Values from experiment

Na2S (298 K) by measurement -> density 1.86 g/cm³
NaBr (80 K) by measurement -> density 3.286 g/cm³
SiO2 (amorphous, film, CVD) by measurement -> density 2.2 g/cm³
Cu2Sn4S9 (cubic, calculated from X-ray cell) by measurement -> density 5.1 g/cm³
Eu2O3 by measurement -> density 7.28 g/cm³
NH4H2PO4 (tetragonal, 293 K) by measurement -> density 1.803 g/cm³
Na4Sn3S8 (monoclinic) by measurement -> density 3.23 g/cm³
CuFeS2 (chalcopyrite, natural mineral, given as specific gravity) by measurement -> density 4.2 g/cm³